As measured, BaCO3 (witherite) is found to have a unit cell of b = 8.85 Å.
As measured, SrC2 (tetragonal) is found to have a unit cell of a = 5.82 Å, c = 6.69 Å.
As measured, CuF2 (monoclinic) is found to have a unit cell of a = 4.6 Å, b = 4.55 Å, c = 3.31 Å.
Cu1.77S (digenite (cubic, deformed fluorite), S-rich side, 298 K) was studied experimentally, and its unit cell equals a = 5.55 Å.
Ca3N2 (cubic) was studied experimentally, and its unit cell equals a = 11.38 Å.
As measured, CaZrTi2O7 (cubic zirconolite, metamict mineral after heating to 700-800 C) is found to have a unit cell of a = 5.02 Å.
As measured, CaSiO2.5(OH)(H2O)0.5 (suolunite) is found to have a unit cell of a = 19.78 Å, b = 5.99 Å, c = 11.12 Å.
Y2.7La0.15Bi0.15Ga0.9Fe4.1O12 (Ia-3d, garnet) was studied experimentally, and its unit cell equals a = 12.38 Å.